Measured properties

Q: What hole mobility has been measured for GaAs (4.5e+16 carriers per cm³, p-type, Cu-diffused at 750 C for 20 min, Czochralski, Hall, 300 K)?
A: 365 cm²/(V s).

Task: give the experimental result for GaAs (drift, 300 K).
Answer: hole mobility 400 cm²/(V s)

Task: give the experimental result for Cu2CdSnS4 (8e+17 carriers per cm³).
Answer: hole mobility 2 cm²/(V s)

Q: What hole mobility has been measured for Sb2Te3 (1.1e+20 carriers per cm³, p-type bulk crystal, Hall)?
A: 313 cm²/(V s).

Task: give the experimental result for ZnSe (2.7e+09 carriers per cm³, p-type, Li-doped).
Answer: hole mobility 23 cm²/(V s)

Q: What hole mobility has been measured for HgIn2Te4 (I-42m, p-type, approximate, 298 K)?
A: 140 cm²/(V s).

Task: give the experimental result for InSb (high-purity, undoped).
Answer: hole mobility 1250 cm²/(V s)

Q: What hole mobility has been measured for CuO (C2/c, 7.4e+19 carriers per cm³, monoclinic, p-type, Hall)?
A: 0.12 cm²/(V s).

Q: What hole mobility has been measured for C (Fd-3m, film, 3.7e+19 carriers per cm³, diamond, B-doped polycrystalline CVD film, Hall)?
A: 0.89 cm²/(V s).

Task: give the experimental result for AlSb (300 K).
Answer: hole mobility 450 cm²/(V s)

Task: give the experimental result for Si (drift, 300 K).
Answer: hole mobility 500 cm²/(V s)

Task: give the experimental result for HgTe (F-43m, sphalerite, 298 K).
Answer: hole mobility 350 cm²/(V s)

Task: give the experimental result for Cu2O (film, 1e+13 carriers per cm³, epitaxial film, approximate value, Hall).
Answer: hole mobility 100 cm²/(V s)

Task: give the experimental result for PbTe (2.1e+18 carriers per cm³, p-type, Ag-doped 4.65e-4 at.%, Hall, 77 K).
Answer: hole mobility 1200 cm²/(V s)

Task: give the experimental result for GaP (F-43m, 2e+17 carriers per cm³, zinc blende, approximate, copper-doped, strongly compensated, Hall).
Answer: hole mobility 100 cm²/(V s)

Q: What hole mobility has been measured for CdTe (approximate)?
A: 65 cm²/(V s).

Q: What hole mobility has been measured for CdSe (300 K)?
A: 50 cm²/(V s).

Q: What hole mobility has been measured for ZnS (F-43m, zinc blende, Cu-doped, Hall, 973 K)?
A: 5 cm²/(V s).

Q: What hole mobility has been measured for CuFeO2 (p-type)?
A: 0.1 cm²/(V s).

Task: give the experimental result for Cu3SbSe4.
Answer: hole mobility 50 cm²/(V s)

Q: What hole mobility has been measured for Cu2ZnSnS4 (film, 4e+16 carriers per cm³, reactively sputtered)?
A: 30 cm²/(V s).

Task: give the experimental result for BN (cubic, 300 K).
Answer: hole mobility 500 cm²/(V s)

Task: give the experimental result for CdS (lattice mobility, drift, 298 K).
Answer: hole mobility 23 cm²/(V s)

Task: give the experimental result for ZnO (p-type, N-doped, best value reached).
Answer: hole mobility 25 cm²/(V s)